## BaBe2(PO4)2 (P6/mmm, minjiangite)
Lab-measured results
density: 3.507 g/cm³

## Sn (tetragonal (white tin))
Lab-measured results
density: 7.3 g/cm³